Reported measurements

By experiment, one obtains for Ru (P63/mmc, hcp) a Young's modulus of 417 GPa.
By experiment, one obtains for TiB2 (P6/mmm, C32 hexagonal) a Young's modulus of 540 GPa.
By experiment, one obtains for Al2O3 (ceramic, sintered alumina, rods about 1.5 mm diameter, 1273 K) a Young's modulus of 316 GPa.
Measurements on NaI (polycrystal, cubic, 293 K) yield a Young's modulus of 20 GPa.
By experiment, one obtains for UN (Fm-3m, polycrystal, NaCl type, adiabatic, porosity fit at zero porosity, 298 K) a Young's modulus of 260 GPa.
By experiment, one obtains for Ni (Fm-3m, fcc, average modulus) a Young's modulus of 207 GPa.
Measurements on Mg80Ni10Nd10 (amorphous) yield a Young's modulus of 33 GPa.
Measurements on ZrO2 (ceramic, biomedical ceramic) yield a Young's modulus of 170 GPa.
By experiment, one obtains for Ag0.81In0.14Cd0.05 (15 mass% In, 5 mass% Cd, 373 K) a Young's modulus of 77 GPa.
By experiment, one obtains for Ni (commercially pure nickel (Ni 200), 373 K) a Young's modulus of 200 GPa.
Measurements on Ni0.44Fe0.56 (45 Ni : 55 Fe, taken as weight percent) yield a Young's modulus of 140 GPa.
By experiment, one obtains for SiO2 (amorphous, bulk value, 298 K) a Young's modulus of 73 GPa.
Measurements on BN (F-43m, zincblende (β-BN)) yield a Young's modulus of 953 GPa.
Measurements on Al (Fm-3m, fcc, commercial purity, 99.5%, annealed) yield a Young's modulus of 69 GPa.
By experiment, one obtains for Cr3C2 (orthorhombic) a Young's modulus of 370 GPa.
Measurements on Mo yield a Young's modulus of 350 GPa.
Measurements on SiO2 (amorphous, continuous filament) yield a Young's modulus of 72 GPa.
Measurements on BeO (ceramic, approximately 5% porosity) yield a Young's modulus of 310 GPa.
By experiment, one obtains for Fe (Im-3m, α, bcc) a Young's modulus of 215 GPa.
By experiment, one obtains for SiO2 (amorphous, bulk silica glass) a Young's modulus of 70 GPa.
By experiment, one obtains for C (diamond, approximate, highest value) a Young's modulus of 1210 GPa.
Measurements on Au (fcc) yield a Young's modulus of 79 GPa.
By experiment, one obtains for MoSi2 (I4/mmm, tetragonal, about 96% dense, 6.041 g/cc) a Young's modulus of 389 GPa.
By experiment, one obtains for Ni a Young's modulus of 224 GPa.